{"formula": "FePt (P4/mmm, L1_0)", "source": "experimental", "unit cell": "a = 3.86 Å"}
{"formula": "(SnS)1.17NbS2 (orthorhombic misfit layer, NbS2 sublattice of incommensurate misfit structure)", "source": "experimental", "unit cell": "a = 3.321 Å, b = 5.752 Å, c = 11.763 Å"}
{"formula": "LaF3 (powder, tysonite)", "source": "experimental", "unit cell": "a = 7.183 Å"}
{"formula": "Mg(PO3OH)(H2O)7 (phosphorrösslerite)", "source": "experimental", "unit cell": "a = 6.574 Å, b = 25.36 Å, c = 11.32 Å"}
{"formula": "N2H6SO4 (orthorhombic)", "source": "experimental", "unit cell": "a = 8.251 Å, b = 9.159 Å, c = 5.532 Å"}
{"formula": "Na2CuP1.5As0.5O7 (powder, monoclinic, 293 K)", "source": "experimental", "unit cell": "a = 14.798 Å, b = 5.729 Å, c = 8.075 Å"}
{"formula": "Ba3ZnTa2O9 (ceramic, perovskite, sintered 1550 C, 2 h)", "source": "experimental", "unit cell": "a = 5.787 Å, c = 7.088 Å"}
{"formula": "BiCoO3 (P4mm, tetragonal perovskite, 298 K)", "source": "experimental", "unit cell": "a = 3.729 Å, c = 4.724 Å"}
{"formula": "KSrBP2O8 (tetragonal)", "source": "experimental", "unit cell": "a = 7.109 Å, c = 13.882 Å"}
{"formula": "NbN (ε, hexagonal)", "source": "experimental", "unit cell": "a = 2.959 Å, c = 11.271 Å"}
{"formula": "Li2SO4 (cubic (fcc), 848 K)", "source": "experimental", "unit cell": "a = 7.07 Å"}
{"formula": "Sr2MnGe2OS6 (tetragonal)", "source": "experimental", "unit cell": "a = 9.51 Å"}